Values from experiment

composition & method & static permittivity \\
\hline
YVO4 (at 16.3 GHz, in the basal plane, 300 K) & experiment & 9.36 \\
KBr & experiment & 4.7 \\